{"formula": "Cu3SbSe4 (may be onset of peritectic decomposition)", "source": "experimental", "melting point [K]": 700}
{"formula": "Ba(OH)2 (orthorhombic)", "source": "experimental", "melting point [K]": 681}
{"formula": "WC (approximate)", "source": "experimental", "melting point [K]": 3060}
{"formula": "CdSe (P63mc, wurtzite)", "source": "experimental", "melting point [K]": 1537}